Reported measurements

According to lab measurements, Ir (at 1000 nm, fcc) has a refractive index of 3.6.